Measured properties

composition, source, cohesive energy [kcal/mol]
"Pr (enthalpy of atomisation at 298 K, 298.15 K)", experimental, 85
"Lu (heat of vaporization at 0 K, 0 K)", experimental, 102.2
Zn (298 K), experimental, 31.2
"Cs (heat of sublimation at 25 C, 298 K)", experimental, 19
SrI2, experimental, 225.5
"V (enthalpy of atomisation at 298 K, 298.15 K)", experimental, 123.2
"Rb (enthalpy of atomisation at 298 K, 298 K)", experimental, 19.6
"La (heat of atomization at 298 K, 298 K)", experimental, 102
Sb (heat of sublimation), experimental, 62
"Mg (sublimation enthalpy at 298 K, 298 K)", experimental, 35.28
In (enthalpy of atomization), experimental, 58
"Ho (P63/mmc, hcp, atomization enthalpy at 298 K, 298 K)", experimental, 70
"C (heat of atomization, 300 K)", experimental, 170.9
AlP, experimental, 193
Lu (heat of sublimation), experimental, 94.6
GaAs, experimental, 156
Al (enthalpy of atomisation), experimental, 73
HgI2 (298 K), experimental, 91.1
Pt (heat of sublimation), experimental, 134.9
"Bi (heat of sublimation at 0 K, 0 K)", experimental, 47.5
"Pb (Fm-3m, fcc, latent heat of sublimation)", experimental, 46.3
"Rb (heat of sublimation at 298 K, from vapour pressures, 298 K)", experimental, 20.9
"Ta (Im-3m, bcc, heat of sublimation at 0 K, 0 K)", experimental, 185.5
"Yb (enthalpy of sublimation at 298 K, 298 K)", experimental, 36.4
"In (body-centred tetragonal, atomization enthalpy at 298 K, 298 K)", experimental, 57
"Mn (enthalpy of atomization at 298.15 K, 298 K)", experimental, 66.7
"Sr (Fm-3m, fcc, enthalpy of atomization at 298 K, 298 K)", experimental, 39.1
"Yb (heat of vaporization at 298 K, 298 K)", experimental, 36.5
Cs2S (298 K), experimental, 191
"Tl (P63/mmc, hcp, enthalpy of atomization, 298 K)", experimental, 43
"C (graphite, 0 K)", experimental, 169.99
"Li (atomisation enthalpy at 300 K, 300 K)", experimental, 38